Experimental results

composition, source, formation enthalpy [kJ/mol]
NaClO3 (298 K), experimental, -365.8
CdCl2(H2O)1 (298 K), experimental, -688
"SnI2 (C2/m, 298.15 K)", experimental, -143.9
"Na2O (cubic, 298 K)", experimental, -415.1
Mo9O26 (298 K), experimental, -6585.8
UO2Cl (298 K), experimental, -1169.4
ZrI3 (hexagonal), experimental, -431
"Li3Bi (Fm-3m, BiF3 type (D0_3), 298 K)", experimental, -224
Ca4Ti3O10 (298 K), experimental, -5671.7
"CaC2 (α, 298 K)", experimental, -59.02
"ZnSeO3(H2O) (approximate, derived from dissolution enthalpy, 298 K)", experimental, -943.9
FeF3, experimental, -1039
"UOBr2 (re-evaluated from oxidation in HCl-FeCl3 solution, 298.15 K)", experimental, -979.5
CuSO4(H2O), experimental, -1085.8
Al(NO3)3(H2O)9 (298 K), experimental, -3754
Ca10(PO4)6F2 (apatite), experimental, -13843
"VO (Fm-3m, B1, 298 K)", experimental, -410
PCl5, experimental, -445.5
"NaAl3Si3O10(OH)2 (paragonite, 298 K)", experimental, -5944.2
"KAlSi3O8 (microcline, triclinic, 298 K)", experimental, -3968.1
AgI (298.15 K), experimental, -62.34
Ag8Tl2S5 (298 K), experimental, -287.5
"Sb2O3 (α, orthorhombic)", experimental, -709
Mg5Ga2 (referred to solid Mg and solid Ga), experimental, -76.3